Values from experiment

As2Se3 (298 K) | experimental | heat capacity 29.012 cal/(mol K)
UN (from fit to enthalpy data, 298.15 K) | experimental | heat capacity 11.31 cal/(mol K)
SnS (298 K) | experimental | heat capacity 11.8 cal/(mol K)
ZnS | experimental | heat capacity 11 cal/(mol K)
TeO2 (298 K) | experimental | heat capacity 16 cal/(mol K)
WC (298 K) | experimental | heat capacity 8.45 cal/(mol K)
Hf (α, hexagonal, 298.15 K) | experimental | heat capacity 6.15 cal/(mol K)
Pt (293 K) | experimental | heat capacity 6.1 cal/(mol K)
Ca2Al2SiO7 (298 K) | experimental | heat capacity 49.09 cal/(mol K)
U3O8 (α, orthorhombic, 298 K) | experimental | heat capacity 56.97 cal/(mol K)
HgI2 (α) | experimental | heat capacity 18.5 cal/(mol K)
Be2SiO4 (phenacite, 298 K) | experimental | heat capacity 22.84 cal/(mol K)